Experimental results

Ba0.71K0.29BiO3 (Pm-3m) by measurement -> unit cell a = 4.29 Å
MoB2 (P6/mmm, C32) by measurement -> unit cell a = 3.06 Å, c = 3.12 Å
TiO2 (P42/mnm, rutile) by measurement -> unit cell a = 4.59 Å, c = 2.96 Å
KCa2NaNb4O13 by measurement -> unit cell a = 3.86 Å, b = 3.88 Å, c = 37.23 Å
CsCNO (tetragonal, KN3 type) by measurement -> unit cell a = 6.71 Å, c = 8.04 Å
TaC0.71 (Fm-3m, B1 (NaCl)) by measurement -> unit cell a = 4.41 Å
HgGa2Se4 (I-4) by measurement -> unit cell a = 5.69 Å
NdNiO3 (film, epitaxial film under tensile substrate strain, gamma 91.36 deg, not implanted) by measurement -> unit cell a = 5.4 Å, b = 5.4 Å, c = 7.73 Å
Ag0.84Nd3GeS7 (hexagonal) by measurement -> unit cell a = 10.19 Å, c = 5.77 Å
V (Im-3m, bcc, 298 K) by measurement -> unit cell a = 3.03 Å
CaAl2Si7O18(H2O)6 (heulandite) by measurement -> unit cell a = 7.45 Å, b = 17.8 Å, c = 15.85 Å
Ni0.2Zn1.8TiO4 (Fd-3m, spinel) by measurement -> unit cell a = 8.45 Å
Na3Mn(PO4)(CO3) (sidorenkite) by measurement -> unit cell a = 9 Å, b = 6.74 Å, c = 5.16 Å
TbCo3.2Ga1.8 (HoNi2.6Ga2.4 type) by measurement -> unit cell a = 8.73 Å, c = 4.05 Å
EuCl3 (P63/m, Y(OH)3 type) by measurement -> unit cell a = 7.37 Å, c = 4.13 Å
AgPbAsS3 (marrite, monoclinic) by measurement -> unit cell b = 12.69 Å
Ni3GaC0.1 (Pm-3m, perovskite) by measurement -> unit cell a = 3.6 Å
Zn(N3)2(H2O)2.5 by measurement -> unit cell a = 9.96 Å, b = 5.95 Å, c = 10.18 Å
Pb7.5W8O32 (P-4, Pb-deficient lead tungstate, cation-vacancy superstructure) by measurement -> unit cell a = 7.72 Å, c = 12.02 Å
Ho2O2SO4 (powder, orthorhombic) by measurement -> unit cell a = 4.14 Å
Ho (P63/mmc, hcp, 297 K) by measurement -> unit cell a = 3.58 Å, c = 5.62 Å
Ce5Ga3 (I4/mcm, W5Si3 type) by measurement -> unit cell a = 12.44 Å, c = 5.57 Å
NiSe1.975 (Pa-3, pyrite) by measurement -> unit cell a = 5.96 Å
CuTeBr (orthorhombic, superstructure cell) by measurement -> unit cell a = 23.22 Å, b = 23.22 Å, c = 14.13 Å